Experimental results

| formula | heat of fusion [kJ/mol], experimental |
|---|---|
| NaI | 23.68 |
| PF5 | 12.1 |
| LaF3 (α) | 50.246 |
| Fe (bcc) | 13.8 |